Measured properties

When BN (P63/mmc, hexagonal, absorption spectra) is measured, the optical gap is 5.83 eV.

Researchers measured In2S3 (film, Sn-doped, Sn:In 0.5%, direct, 300 nm thick, Tauc plot) and found that its optical gap is 2.75 eV.

When TiO2 (Pbca, brookite, approximate) is measured, the optical gap is 3.3 eV.

When Fe0.1Ti0.9O1.95 (amorphous, film, metal ratio given, oxygen content from full oxidation) is measured, the optical gap is 3.15 eV.